Values from experiment

formula	Poisson's ratio (measured)
Ba (Im-3m, bcc (A2))	0.276
Al (nominal value for aluminium and its alloys)	0.33